{"formula": "Fe3(SO4)4(H2O)22 (bilinite)", "source": "lab-measured", "unit cell": "a = 6.208 Å, b = 24.333 Å, c = 21.255 Å"}
{"formula": "Li2SiF6 (P321, trigonal)", "source": "lab-measured", "unit cell": "a = 8.219 Å, c = 4.558 Å"}
{"formula": "CsCN (CsCl structure)", "source": "lab-measured", "unit cell": "a = 4.25 Å"}
{"formula": "Ba2PbO4 (I4/mmm, K2NiF4 type)", "source": "lab-measured", "unit cell": "a = 4.296 Å, c = 13.3 Å"}
{"formula": "La1.5Ca0.5CoO4", "source": "lab-measured", "unit cell": "c = 12.313 Å"}
{"formula": "Na3CaB5O10 (triclinic)", "source": "lab-measured", "unit cell": "a = 7.46 Å, b = 7.445 Å, c = 11.124 Å"}
{"formula": "La0.7Ca0.3CoO3 (powder, rhombohedral perovskite, hexagonal axes)", "source": "lab-measured", "unit cell": "a = 5.429 Å, c = 13.12 Å"}
{"formula": "CdV0.2Cr1.8S4 (Fd-3m, spinel)", "source": "lab-measured", "unit cell": "a = 10.251 Å"}
{"formula": "Tm3InN (cubic)", "source": "lab-measured", "unit cell": "a = 4.708 Å"}
{"formula": "Ba(Y0.5Pa0.5)O3 (perovskite, (NH4)3FeF6 structure)", "source": "lab-measured", "unit cell": "a = 8.718 Å"}
{"formula": "Hg0.2Pb0.8Se0.2I1.6 (μ, metastable, quenched from melt; hexagonal axes)", "source": "lab-measured", "unit cell": "a = 4.559 Å"}
{"formula": "La0.75Sr0.25Co0.92Mn0.08O3 (R-3c, ceramic, rhombohedral perovskite, nominal composition, oxygen content 3-delta not determined)", "source": "lab-measured", "unit cell": "a = 5.396 Å, c = 13.294 Å"}
{"formula": "PuOI (tetragonal)", "source": "lab-measured", "unit cell": "a = 4.042 Å, c = 9.169 Å"}
{"formula": "GdCu4Al (P6/mmm, CaCu5 type)", "source": "lab-measured", "unit cell": "a = 5.096 Å, c = 4.152 Å"}
{"formula": "Ca10(Si3.14S2.94C0.08P0.02)O24((OH)1.12Cl0.316F0.05) (apatite, monoclinic, unique axis c)", "source": "lab-measured", "unit cell": "a = 9.526 Å, b = 9.506 Å, c = 6.922 Å"}
{"formula": "GaSb (F-43m, zincblende, 298 K)", "source": "lab-measured", "unit cell": "a = 6.096 Å"}
{"formula": "Ca10.5(VO4)7 (R3c, powder, whitlockite type)", "source": "lab-measured", "unit cell": "a = 10.793 Å, c = 37.922 Å"}
{"formula": "LiAlSi4O10 (petalite, monoclinic)", "source": "lab-measured", "unit cell": "a = 11.76 Å, b = 5.14 Å, c = 7.62 Å"}
{"formula": "PbO (massicot (yellow), 300 K)", "source": "lab-measured", "unit cell": "a = 5.489 Å, b = 4.755 Å, c = 5.891 Å"}
{"formula": "Pb2CuCl2(OH)4 (powder, diaboleite)", "source": "lab-measured", "unit cell": "a = 5.869 Å, c = 5.495 Å"}
{"formula": "TiP2O7 (Pa-3, K6_1 type)", "source": "lab-measured", "unit cell": "a = 7.82 Å"}
{"formula": "YBa2Cu2.7Co0.3O7.09 (tetragonal 1-2-3)", "source": "lab-measured", "unit cell": "a = 3.871 Å, c = 11.68 Å"}
{"formula": "BN (hexagonal, graphite-type)", "source": "lab-measured", "unit cell": "a = 2.504 Å"}
{"formula": "Mg0.67Fe0.33F2 (P42/mnm, rutile)", "source": "lab-measured", "unit cell": "a = 4.65 Å, c = 3.13 Å"}